The valence and conduction bands of Ag₂BaSiSe₄ are separated by about 1.83 eV. The valence and conduction bands of silver metagermanate (Ag₂GeO₃) are separated by 1.8 eV.